## C (cubic)
Measured results
transverse speed of sound: 12.3 km/s

## La1.8Sr0.2CuO4 (ceramic, 300 K)
Measured results
transverse speed of sound: 3.2 km/s